With a band gap of about 2.24 eV, Sr₂SnSe₃F₂ is a semiconductor.

The conduction band of SrCdSnS₄ lies approximately 2.05 eV above its valence band.